- ReO3 (cubic, Hill average from single-crystal elastic constants, 300 K): Poisson's ratio (measured) 0.21
- W (isotropic): Poisson's ratio (measured) 0.28
- MgAl2O4 (Fd-3m, ceramic, spinel, typical, dense ceramic): Poisson's ratio (measured) 0.29
- KI (Fm-3m, rock salt, Hill average of single-crystal constants, 300 K): Poisson's ratio (measured) 0.28